[experimental] MnO(OH) (P21/c, at 589 nm, manganite, middle principal value): refractive index = 2.25
[experimental] SiO2 (amorphous, film, PECVD at 380 C, typical value): refractive index = 1.5
[experimental] Ca(NH3)4(NO3)2 (at 589 nm, least principal value): refractive index = 1.475
[experimental] KF (extrapolated to infinite wavelength): refractive index = 1.355
[experimental] KMgCl3(H2O)6 (Pnna, at 589 nm, carnallite, greatest principal value): refractive index = 1.494
[experimental] GaAs (at 1064 nm): refractive index = 3.48
[experimental] Na2S2O3(H2O)5 (at 671 nm, least principal value): refractive index = 1.4849
[experimental] P (at 589 nm, cubic): refractive index = 2.12
[experimental] NaAl(WO4)2 (at 589 nm, greatest principal value): refractive index = 1.702
[experimental] Al2SiO5 (Pnma, at 589 nm, sillimanite, single average value): refractive index = 1.66
[experimental] Na2HAsO4(H2O)12 (at 671 nm, least principal value): refractive index = 1.442
[experimental] Ca3(PO4)2 (whitlockite): refractive index = 1.629
[experimental] Fe0.55Cu0.45SO4(H2O)5 (P-1, at 589 nm, siderotil, middle principal value): refractive index = 1.525
[experimental] Tl2Cd2(SO4)3 (at 589 nm): refractive index = 1.73
[experimental] Bi6Te2Mo2O21 (at 589 nm, chiluite, along c): refractive index = 2.3
[experimental] K6Nd4(SO4)9(H2O)8 (C2/c, at 591 nm, monoclinic, greatest principal value, 298 K): refractive index = 1.569